- Tl4ZrTe4 (R-3): unit cell (experimental) a = 14.6 Å, c = 14.189 Å
- Li2Mg2Si2S6: unit cell (experimental) a = 6.168 Å, c = 6.624 Å